Measured properties

When Cd(NH3)6(BF4)2 (J1_1 (K2PtCl6 type)) is measured, the unit cell is a = 11.4 Å.

When AgBiTe2 (LiFeO2 type) is measured, the unit cell is a = 6.155 Å.

Researchers measured CuGaS2 (I-42d, chalcopyrite) and found that its unit cell is a = 5.356 Å, c = 10.43 Å.

Researchers measured Mg2Al2SiO5(OH)4 (amesite) and found that its unit cell is a = 5.31 Å, b = 9.212 Å, c = 14.4 Å.